Q: What resistivity has been measured for Cs (Im-3m, bcc, 273 K)?
A: 18.2 μΩ cm.

Task: give the experimental result for TiC (ceramic, 1273 K).
Answer: resistivity 125 μΩ cm

Task: give the experimental result for Cu (polycrystal, 4N purity, 30 um bonding wire).
Answer: resistivity 1.75 μΩ cm

Task: give the experimental result for Cu (at 0.90 of melting temperature).
Answer: resistivity 8.1 μΩ cm